Measured properties

composition, source, size of the valence band offset [eV]
Ga0.47In0.53As (with InP), experimental, 0.35
"InP ((110) face, amorphous Ge overlayer, with Ge)", experimental, 0.64
"Si (approximate hole barrier at gate oxide, with SiO2, Si's edge is higher)", experimental, 4.9
"GaN (with AlN, GaN's edge is higher)", experimental, 0.7
"Ge (with ZnSe, Ge's edge is higher)", experimental, 1.4
"ZnSe (Si overlayer on f substrate, with Si, Si's edge is higher)", experimental, 1.25
"GaSb (Si overlayer on f substrate, with Si, Si's edge is higher)", experimental, 0.05
"InAs ((001) face, with GaSb, GaSb's edge is higher)", experimental, 0.51
"CuIn0.42Ga0.58Se2 (Ge overlayer on clean ground surface, with Ge, Ge's edge is higher)", experimental, 0.6
"SiO2 (interface without intralayer, with Si, Si's edge is higher)", experimental, 4.9
"HfO2 (with GaAs, GaAs's edge is higher)", experimental, 2.85
"Al2O3 (film, 150 C ALD Al2O3 on NO2-adsorbed hydrogen-terminated diamond, with C)", experimental, 3.9
ZnSe (with Ge), experimental, 1.62
"GaSe (amorphous Ge on cleaved GaSe, with Ge)", experimental, 0.83